composition	cohesive energy (experimental) [kcal/mol]
MnCl2	240.4
BaF2	366.7